Experimental results

Q: What bulk modulus has been measured for MgAl2O4 (isothermal, 750 K)?
A: 192.7 GPa.

Q: What bulk modulus has been measured for Ni80P20 (amorphous, film, electroless film, elastically anisotropic, 303 K)?
A: 65 GPa.